Si (diamond, zero-pressure value from quadratic fit) by measurement -> zone-centre TO phonon 518.6 cm⁻¹
KBr by measurement -> zone-centre TO phonon 116 cm⁻¹
ZnO (along c) by measurement -> zone-centre TO phonon 377 cm⁻¹
InN (P63mc, wurtzite, A1) by measurement -> zone-centre TO phonon 445 cm⁻¹
RbF (300 K) by measurement -> zone-centre TO phonon 155.9 cm⁻¹
LiCl (Fm-3m, film, NaCl structure, 298 K) by measurement -> zone-centre TO phonon 203 cm⁻¹
KI (4.2 K) by measurement -> zone-centre TO phonon 108 cm⁻¹
AlSb (F-43m, zincblende) by measurement -> zone-centre TO phonon 318.7 cm⁻¹
RbI by measurement -> zone-centre TO phonon 75.4 cm⁻¹
RbF by measurement -> zone-centre TO phonon 156 cm⁻¹
SrF2 (Fm-3m, fluorite, infrared-active F1u mode) by measurement -> zone-centre TO phonon 217 cm⁻¹
CsI (Pm-3m, CsCl type) by measurement -> zone-centre TO phonon 64.2 cm⁻¹
KI (film, frequency of maximum absorption) by measurement -> zone-centre TO phonon 98.11 cm⁻¹
GaAs (zincblende, k = 0) by measurement -> zone-centre TO phonon 270 cm⁻¹
GaAs (semi-insulating, Cr-compensated, 298 K) by measurement -> zone-centre TO phonon 272 cm⁻¹
YbS (Fm-3m, 77 K) by measurement -> zone-centre TO phonon 203 cm⁻¹
KF (300 K) by measurement -> zone-centre TO phonon 191 cm⁻¹
C (Fd-3m, diamond, isotopically enriched 12C, degenerate TO/LO, 298 K) by measurement -> zone-centre TO phonon 1333 cm⁻¹
C (film, diamond, microwave PECVD coating) by measurement -> zone-centre TO phonon 1333 cm⁻¹
AlN (A1, 298 K) by measurement -> zone-centre TO phonon 614 cm⁻¹
CsCl (Pm-3m, CsCl type) by measurement -> zone-centre TO phonon 99.01 cm⁻¹
ZnO (P63mc, polycrystal, wurtzite, A1; sample alloyed with under 4 at.% Co; approximate value, 298 K) by measurement -> zone-centre TO phonon 380 cm⁻¹
In0.53Ga0.47As (F-43m, zincblende, GaAs-type mode, 298 K) by measurement -> zone-centre TO phonon 258 cm⁻¹
Si (film, diamond, heavily boron-doped polycrystalline film, about 250 nm) by measurement -> zone-centre TO phonon 520.5 cm⁻¹